Reported measurements

- CsBr (Pm-3m, CsCl structure, from exciton energy shift): pressure slope of the gap (lab-measured) 150 meV/GPa